Experimental results

| composition | melting point [°C], experimental |
|---|---|
| SrO | 2640 |
| UAl4 (incongruent, peritectic decomposition to UAl3 and Al-rich melt) | 732 |
| Cs2ThF6 (β) | 869 |
| Mg2Sn (complex cubic, congruent) | 783 |
| CaNa(PO3)3 | 749 |
| SiF4 | -87 |
| As2O5 (under oxygen pressure to prevent decomposition) | 740 |
| CrB2 | 2030 |